As measured, Ca3Mn(SO4)2(OH)6(H2O)3 (P-62c, at 589 nm, despujolsite, along c) is found to have a refractive index of 1.682.
As measured, (NH4)2Cr2O7 (at 589 nm, least principal value) is found to have a refractive index of 1.725.
As measured, BN (film, at 541 nm, glassy film from B2H6 and NH3 in H2, deposited at 950 C) is found to have a refractive index of 1.7.
Sr2SiO4 (at 656.3 nm, least principal value) was studied experimentally, and its refractive index equals 1.722.
As measured, KPu(SO4)2(H2O)2 (at 589 nm, least principal value) is found to have a refractive index of 1.562.
As measured, NaK3(CrO4)2 (at 589 nm, greatest principal value) is found to have a refractive index of 1.736.
As measured, Al2O3 (R-3c, at 435.8 nm, ruby, ruby, 0.05 wt% Cr, in the basal plane, 295 K) is found to have a refractive index of 1.7812.
As measured, ZnTe (visible light, region of no absorption) is found to have a refractive index of 3.05.